| Crystal | Band gap (eV) |
|---|---|
| CePt₅ | 0 |
| CeNi₂Si₂ | 0 |